Reported measurements

Experiment gives Au (ideally pure, 80 K) a resistivity of 0.46 μΩ cm. Experiments find that Cu0.951Zn0.049 (95 wt% Cu, 350 K) has a resistivity of 3.33 μΩ cm. Experiments find that Sc (ideal, residual resistivity subtracted, 150 K) has a resistivity of 20.7 μΩ cm. Experiment gives Al (fcc, conductivity, 273 K) a resistivity of 2.63 μΩ cm. Experiment gives TiSi2 (film, co-sputtered thin film, 298 K) a resistivity of 25 μΩ cm. Experiment gives Ba (99.5% purity, 500 K) a resistivity of 72.4 μΩ cm. Experiments find that Pb (273 K) has a resistivity of 18.8 μΩ cm. Experiments find that Ag (technically pure, 293 K) has a resistivity of 1.6 μΩ cm. Experiments find that ZrC (293 K) has a resistivity of 63.4 μΩ cm. Experiment gives Sn (293 K) a resistivity of 11.49 μΩ cm. Experiments find that As (rhombohedral, 293 K) has a resistivity of 29 μΩ cm. Experiment gives Cu0.4801Ni0.5199 (300 K) a resistivity of 50.01 μΩ cm. Experiments find that Re (hexagonal, 293 K) has a resistivity of 19.1 μΩ cm. Experiment gives W (400 K) a resistivity of 7.2 μΩ cm. Experiment gives Pu0.973Ga0.027 (δ, 673 K) a resistivity of 107 μΩ cm. Experiment gives Ir (Fm-3m, A1 (fcc), 273 K) a resistivity of 4.93 μΩ cm. Experiments find that Pt0.92W0.08 has a resistivity of 68 μΩ cm. Experiment gives Zn (electrical conductivity, 513 K) a resistivity of 11.2 μΩ cm. Experiments find that Al (bulk) has a resistivity of 2.74 μΩ cm. Experiments find that Cu (195 K) has a resistivity of 1.03 μΩ cm. Experiment gives TiSi2 (Cmcm, C49) a resistivity of 60 μΩ cm. Experiments find that Cu (printed as conductivity, 300 K) has a resistivity of 1.7 μΩ cm. Experiment gives Nb4AlC3 (300 K) a resistivity of 75 μΩ cm. Experiments find that Cu0.935Ni0.065 (293 K) has a resistivity of 10 μΩ cm. Experiments find that Pt (293 K) has a resistivity of 10.7 μΩ cm. Experiment gives Ag (pure, annealed, 273 K) a resistivity of 1.48 μΩ cm. Experiment gives Rh (polycrystal, 273.2 K) a resistivity of 4.3 μΩ cm. Experiments find that Al0.9Zn0.1 (polycrystal, quenched solid solution, 77 K) has a resistivity of 2.691 μΩ cm. Experiments find that Ag (conductivity, 99.98% pure, 293 K) has a resistivity of 1.629 μΩ cm. Experiment gives Os (P63/mmc, polycrystal, hcp, 295 K) a resistivity of 9.1 μΩ cm. Experiment gives K3C60 (film, minimum resistivity of K-doped C60 thick film, merohedrally disordered) a resistivity of 2500 μΩ cm. Experiments find that Au (given as conductivity, 298 K) has a resistivity of 2.22 μΩ cm.